[lab-measured] CuO (powder, tenorite, 11 K): unit cell = a = 4.683 Å, b = 3.421 Å, c = 5.129 Å
[lab-measured] Ga0.49In0.51P: unit cell = a = 5.653 Å
[lab-measured] BaHo2S4 (CaFe2O4 type): unit cell = a = 12.07 Å, b = 14.47 Å, c = 4.02 Å
[lab-measured] CdO (Fm-3m, halite, 298 K): unit cell = a = 4.695 Å
[lab-measured] BaYb2CuO5 (powder, Pnma setting): unit cell = a = 12.059 Å, b = 5.612 Å, c = 7.053 Å
[lab-measured] CaMg(AsO4)F (tilasite): unit cell = a = 6.688 Å, b = 8.944 Å, c = 7.57 Å
[lab-measured] Mn7SiO12 (I41/acd, braunite): unit cell = a = 9.371 Å, c = 18.847 Å
[lab-measured] Tl2SiS3 (triclinic): unit cell = a = 6.699 Å
[lab-measured] HgTe: unit cell = a = 6.461 Å
[lab-measured] Cu0.706Zn0.294 (Fm-3m, fcc): unit cell = a = 3.684 Å
[lab-measured] FeSb2 (loellingite, 298 K): unit cell = a = 5.83 Å
[lab-measured] PrBa0.8Ca0.2CoCuO5 (P4/mmm, polycrystal, tetragonal double perovskite, oxygen content 5+delta): unit cell = a = 3.9 Å, b = 3.9 Å, c = 7.697 Å
[lab-measured] EuFeO3 (orthorhombic): unit cell = a = 5.372 Å, b = 5.606 Å, c = 7.685 Å
[lab-measured] Ar (fcc, 0 K): unit cell = a = 5.311 Å
[lab-measured] CaAg (CrB type (Bf)): unit cell = a = 4.08 Å, b = 11.48 Å, c = 4.65 Å
[lab-measured] PaCl4 (I41/amd, ThCl4 type, body-centred tetragonal): unit cell = a = 8.377 Å, c = 7.482 Å